As measured, Cd2Co2F6S (Fd-3m, pyrochlore) is found to have a unit cell of a = 10.686 Å.
As measured, Li0.8Ir4Sb11Sn (Im-3, filled skutterudite) is found to have a unit cell of a = 9.267 Å.
As measured, SmBa2Cu3O7 (ceramic, orthorhombic YBa2Cu3O7 type) is found to have a unit cell of a = 3.85 Å, b = 3.9 Å, c = 11.7 Å.
As measured, Ga2Sm3 (I4/mcm, Ga2Gd3 type) is found to have a unit cell of a = 11.713 Å, c = 15.17 Å.
As measured, LiCd3 (P63/mmc, hcp, disordered) is found to have a unit cell of a = 3.086 Å, c = 4.899 Å.
La2(WO4)3 was studied experimentally, and its unit cell equals a = 7.876 Å, b = 11.836 Å, c = 11.717 Å.
Zr (bcc) was studied experimentally, and its unit cell equals a = 3.61 Å.
BaTiO3 (tetragonal) was studied experimentally, and its unit cell equals c = 4.02 Å.
As measured, Ir2Nb3 (P42/mnm, D8b) is found to have a unit cell of a = 9.834 Å, c = 5.052 Å.
As measured, GdBiS3 (Sb2S3 type) is found to have a unit cell of a = 11.1 Å, b = 11.24 Å, c = 3.9 Å.
CsPbBr3 (orthorhombic) was studied experimentally, and its unit cell equals a = 8.244 Å, b = 11.735 Å, c = 8.198 Å.
As measured, Ar (Fm-3m, fcc, 4.2 K) is found to have a unit cell of a = 5.312 Å.
As measured, Mg2SiO4 (olivine, Pbnm setting) is found to have a unit cell of a = 4.753 Å, b = 10.19 Å, c = 5.978 Å.
K3TaOF6 (powder, cubic) was studied experimentally, and its unit cell equals a = 8.87 Å.
As measured, NaGdGeO4 (olivine-like) is found to have a unit cell of a = 11.539 Å, b = 6.535 Å, c = 5.296 Å.
As measured, (H3O)2Al22O34 (β-Al2O3) is found to have a unit cell of c = 22.677 Å.